Li₂CdGeSe₄
Band gap: 2.5 eV

Se (hexagonal)
Band gap: 1.8 eV

CuSeTe
Band gap: 0 eV

CsPbPSe₄
Band gap: 2.08 eV